Laboratory data

[experimental] Zn0.995Cu0.005 (for Zn, in the basal plane): diffusion prefactor D0 = 3.5 cm²/s
[experimental] Fe (Im-3m, alpha, chemical diffusion, 1.9-3.6 at% Mo, for Mo, 1203 to 1533 K): diffusion prefactor D0 = 3.5 cm²/s